| Compound | E_g (eV) |
|---|---|
| Tl2Sn2S5 | 1.17 |
| Tl4SiS4 | 2.2 |
| Tl3PS4 | 2.2 |
| Tl2GeTe5 | 0.17 |
| InTlSnS4 | 1.8 |
| TlGaSn2Se6 | 1.86 |